Experimental results

compound	thermal conductivity (experimental) [W/(m K)]
TiN (film, CVD coating)	33
Al2O3 (ceramic, α, 99.5% pure, bulk density 3.87 g/cm3, 1073 K)	6.3
Sc2SiO5 (C2/c, monoclinic C2/c, undoped, 303 K)	7.5
C (Fd-3m, polycrystal, diamond, CVD, in XY plane of the plate)	1400
P (cubic P4, 298 K)	0.23
FeSi (along [210], 900 K)	11
Cu3AsS4 (enargite)	3
Mg0.167Ni0.167Cu0.167Co0.167Zn0.167Sb0.167O	1.4
Si3N4 (ceramic, hot-pressed, representative value, 298 K)	25
Be (373 K)	152
C (graphite, annealed pyrolytic graphite, in the basal plane)	1700
MgAl2O4	12
ZrSiO4 (I41/amd, ceramic, zircon, 1073 K)	4.2
Pr (α, 301 K)	12
MgO (periclase, 422 K)	34
Al2O3 (ceramic, 99.5% alumina, 298 K)	37
Pt (398 K)	71
Ni (highest-purity specimen, 600 K)	66
Mg2.16(Si0.3Sn0.7)0.98Sb0.02 (lattice part, nominal composition with excess Mg, 298 K)	2.3
Bi2Te3 (p-type, 423 K)	0.97
W (773 K)	125
BeO (ceramic, sintered, specific gravity 2.90, 293 K)	280
Cu (533.2 K)	363
Dy9.33(SiO4)6O2 (ceramic, oxyapatite, 298 K)	0.96